Reported measurements

Researchers measured TaCo2 (γ, hexagonal) and found that its unit cell is a = 4.7 Å, c = 15.42 Å.

When Ce3Pd20Si6 (Fm-3m, Cr23C6 type) is measured, the unit cell is a = 12.28 Å.